Laboratory data

| compound | activation energy of diffusion [kJ/mol], measured |
|---|---|
| Fe (α, for Ag, 1053 to 1173 K) | 259 |
| Cu (for O, 873 to 1273 K) | 57.4 |